Experimental results

Experiments find that Ge ((111) face, 25 g load) has a Knoop hardness of 845 kgf/mm².
Experiment gives BN (high-pressure phase) a Knoop hardness of 4700 kgf/mm².
Experiment gives BaF2 (cubic, 500 g load) a Knoop hardness of 82 kgf/mm².
Experiments find that SiC (ceramic, 1000 g load, direct sintered, density 3.10 g/cm3) has a Knoop hardness of 2800 kgf/mm².
Experiments find that CdTe (F-43m, zincblende) has a Knoop hardness of 45 kgf/mm².
Experiment gives BeO (ceramic, 99.5% BeO, density 2.87 g/cm3, 100 g load) a Knoop hardness of 1200 kgf/mm².
Experiment gives Y3Al5O12 (Ia-3d, garnet) a Knoop hardness of 1250 kgf/mm².
Experiments find that SiC (α) has a Knoop hardness of 3500 kgf/mm².
Experiment gives SiO2 (amorphous, Type II, flame-fused quartz) a Knoop hardness of 600 kgf/mm².
Experiments find that Te has a Knoop hardness of 18.4 kgf/mm².
Experiments find that CsBr has a Knoop hardness of 20 kgf/mm².
Experiment gives Pm a Knoop hardness of 63 kgf/mm².